Experimental results

Experiments find that Tl2CdNi(NO2)6 (J2_1 or related structure) has a unit cell of a = 10.37 Å.
Experiment gives NH4Cl (powder, solid, cubic, 298 K) a unit cell of a = 3.88 Å.
Experiment gives NdMn5.4Ni6.6 (I4/mmm, ThMn12 type) a unit cell of a = 8.59 Å, c = 4.82 Å.
Experiments find that Na2PrO3 (Fm-3m, NaCl type (B1)) has a unit cell of a = 4.84 Å.
Experiment gives CaTiO3 (perovskite, Pbnm) a unit cell of a = 5.4 Å, b = 5.42 Å, c = 7.65 Å.
Experiment gives Co(NH3)6Cl2 (Fm-3m, K2PtCl6 type (J11)) a unit cell of a = 10.12 Å.
Experiment gives RbIO3 (perovskite, cubic or pseudocubic cell) a unit cell of a = 4.53 Å.
Experiments find that PbAl12O19 (P63/mmc, magnetoplumbite) has a unit cell of a = 5.57 Å, c = 22.05 Å.
Experiment gives ZnPd(CN)6 (cubic Prussian Blue type) a unit cell of a = 10.58 Å.
Experiments find that Ag3SI (Im-3m, α, 573 K) has a unit cell of a = 4.99 Å.
Experiment gives Ca2ZnSi2O7 (P-421m, hardystonite) a unit cell of a = 7.83 Å, c = 5.01 Å.
Experiment gives CoNiGeO4 (Fd-3m, spinel) a unit cell of a = 8.27 Å.
Experiment gives Na2Fe2Al(PO4)3 (wyllieite) a unit cell of a = 11.87 Å, b = 12.38 Å, c = 6.35 Å.
Experiment gives FeCO3 (R-3c, siderite) a unit cell of a = 4.69 Å, c = 15.38 Å.
Experiments find that GdInAu (P-62m, powder, Fe2P type) has a unit cell of c = 3.98 Å.
Experiments find that SmCo2.5Ga2.5 (HoNi2.6Ga2.4 type) has a unit cell of a = 8.88 Å, c = 4.09 Å.
Experiment gives Ce0.8Pr0.2Al2 a unit cell of a = 8.06 Å.
Experiment gives UO2(NH2O)2(H2O)3 (103 K) a unit cell of a = 5.76 Å, b = 11.52 Å, c = 11.61 Å.
Experiments find that NpCo2 (polycrystal, Laves phase) has a unit cell of a = 7.04 Å.
Experiment gives Bi4(Ti0.99Mn0.01)3O12 (ceramic, orthorhombic) a unit cell of a = 5.44 Å, b = 5.41 Å, c = 32.81 Å.
Experiments find that Si(V0.9Ti0.1)3 (Pm-3n, A15) has a unit cell of a = 4.74 Å.
Experiment gives YB6 (cubic) a unit cell of a = 4.1 Å.
Experiments find that Cu2AlHf (Fm-3m, L2_1 (Heusler)) has a unit cell of a = 6.17 Å.
Experiment gives MnF2 (tetragonal) a unit cell of a = 4.87 Å, c = 3.31 Å.